Measured properties

Experiments find that Al2S3 (β, disordered wurtzite) has a unit cell of a = 3.58 Å, c = 5.83 Å.
Experiment gives YVAl8 (hexagonal) a unit cell of a = 10.98 Å, c = 17.81 Å.
Experiments find that PrH2 (Fm-3m, fluorite, 298 K) has a unit cell of a = 5.51 Å.
Experiments find that TiPd (orthorhombic B19 (AuCd type)) has a unit cell of b = 2.78 Å.
Experiment gives Pu (β, above 125 C, I2/m setting) a unit cell of a = 9.28 Å, b = 10.46 Å, c = 7.86 Å.
Experiment gives Cu2(PO4)(OH) (libethenite) a unit cell of a = 8.06 Å, b = 8.4 Å, c = 5.89 Å.
Experiment gives TcN (cubic) a unit cell of a = 3.98 Å.
Experiments find that Fe20C9 has a unit cell of a = 18.12 Å, c = 7.93 Å.
Experiments find that Mn2TiO4 (P4322, α, tetragonal distorted spinel) has a unit cell of c = 8.57 Å.
Experiment gives NaMoF6 (powder, cubic, NaSbF6 type) a unit cell of a = 8.15 Å.
Experiments find that TiFe2 (P63/mmc, MgZn2 type, 69.5 at% Fe) has a unit cell of a = 4.79 Å, c = 7.81 Å.
Experiments find that SmZn12 (I4/mmm) has a unit cell of a = 8.93 Å, c = 5.21 Å.
Experiment gives Na2CaSiO4 (isometric) a unit cell of a = 7.51 Å.
Experiment gives Tb2O3 (Ia-3, D5_3 (bixbyite type)) a unit cell of a = 10.7 Å.
Experiments find that Fe2Nb (Laves, phase within Nd-Fe-B magnet alloy) has a unit cell of a = 4.82 Å, c = 7.87 Å.
Experiments find that Cd2SnO4 (Fd-3m, cubic spinel) has a unit cell of a = 9.21 Å.
Experiments find that Al2(SO4)3(H2O)16.4 (alunogen) has a unit cell of b = 26.98 Å, c = 6.06 Å.
Experiments find that AgCd (cP2, 293 K) has a unit cell of a = 3.33 Å.
Experiment gives AlF3 (R-3c, VF3 type) a unit cell of a = 4.92 Å, c = 12.45 Å.
Experiment gives Na12Al12Si12O48(H2O)27 (Pm-3m, zeolite A, pseudo cell, hydrated) a unit cell of a = 12.32 Å.
Experiments find that Eu3Os4Ge13 (Pm-3n, Pr3Rh4Sn13 type) has a unit cell of a = 9.05 Å.
Experiment gives Bi2WO6 a unit cell of a = 5.46 Å, b = 5.44 Å.
Experiment gives KCo(NH3)2(NO2)4 a unit cell of a = 11.28 Å, b = 12.81 Å, c = 6.7 Å.
Experiment gives Ti0.75Al0.25 (annealed at 1270 C for 3 h) a unit cell of c = 4.65 Å.